Reported measurements

Measurements on Ba3MnTa2O9 (ceramic, hexagonal perovskite) yield a density of 7.709 g/cm³.